{"formula": "PrSi2 (I41/amd, Cc (ThSi2 type))", "source": "experimental", "unit cell": "c = 13.76 Å"}